Values from experiment

La2O3 (film, MBE film, with GaN, La2O3's edge is higher) | experimental | size of the conduction band offset 0.9 eV
ZnSe (type II, with BeTe) | experimental | size of the conduction band offset 2.2 eV
ZnSe ((100) face, crystalline ZnSe on GaAs(100), with GaAs, ZnSe's edge is higher) | experimental | size of the conduction band offset 0.05 eV
InAs (with GaSb) | experimental | size of the conduction band offset 0.92 eV
In0.5Ga0.5P (with GaAs, In0.5Ga0.5P's edge is higher) | experimental | size of the conduction band offset 0.19 eV
SrTiO3 (film, MBE film, with GaAs) | experimental | size of the conduction band offset 0.6 eV
Ga0.7Al0.3As (with GaAs, Ga0.7Al0.3As's edge is higher, 300 K) | experimental | size of the conduction band offset 0.263 eV
Al2O3 (amorphous, film, from valence offset and gaps; ALD film on H-terminated diamond, with C, C's edge is higher) | experimental | size of the conduction band offset 1.78 eV
CdS (CdS buffer and ZnO window layer, with ZnO) | experimental | size of the conduction band offset 0.4 eV
SiO2 (amorphous, film, thermal oxide on silicon, with Si, SiO2's edge is higher) | experimental | size of the conduction band offset 3.14 eV
InAs (between Gamma valleys, on InAs substrate, with AlSb, AlSb's edge is higher) | experimental | size of the conduction band offset 2.1 eV
ZnTe (crystalline ZnTe on GaSb(110), with GaSb) | experimental | size of the conduction band offset 1.25 eV